Measured properties

| compound | diffusion coefficient [cm²/s], lab-measured |
|---|---|
| Fe (Im-3m, polycrystal, α, ferromagnetic, for Au, 997.8 K) | 2.69e-13 |
| GaP (for S, 1489 K) | 1.9e-12 |
| Fe0.9Ni0.1 (self-diffusion (tracer) coefficient in homogeneous alloy, for Fe, 1473 K) | 8.3e-11 |
| Ti0.505Zr0.495 (intrinsic diffusion coefficient, for Ti, 1073 K) | 3.2e-10 |
| HgSe (interdiffusion, metal saturated, extrapolated to pure compound, for Te, 823 K) | 1e-12 |
| Ag0.94Cu0.06I (interdiffusion, for Cu, 613 K) | 2.7e-05 |
| SiO2 (amorphous, for H2, 298 K) | 2.2e-11 |